Measured properties

composition	melting point (experimental) [°C]
BeO	2573
Fe (99.98% pure)	1535
Ta2Si (I4/mcm, tetragonal, incongruent, approximate)	2450
Na2GeO3 (congruent)	1060
Ni3S2 (incongruent, high-temperature nonstoichiometric form)	806
BN (hexagonal, under nitrogen pressure)	3000
OsF6	32
Ba2Zn3F10 (incongruent)	752
Cu24As12S31 (incongruent)	578
BiCl3	230.5
BaYb2F8	985
K2MoO4	926
Cs2Hg6S7 (tetragonal, congruent)	556
AlCs(SO4)2(H2O)12 (Pa-3)	117
Al (typical conductor material)	658
GaCl3	77
NaI (Tl-activated scintillator)	650
Si2Cl6	2.5
CsPu2Cl7	616
YAl2 (congruent)	1455
POCl3	2
Na2SO4(H2O)10 (mirabilite, liquefies, hydrated salt)	33
Si2Cl6	-1
CF4	-184